Experimental results

formula, source, Schottky barrier for electrons [eV]
"Si ((110) face, epitaxial, 7-fold type A {111} facets, with NiSi2)", measured, 0.65
"GaN (film, n-type, MBE-grown, ideality factor 1.7-2.0, with Pt)", measured, 1